Na2SrGeS4 (E_g = 3.8 eV) is a wide-gap material. E_g(CdEr2S4) = 1.8 eV.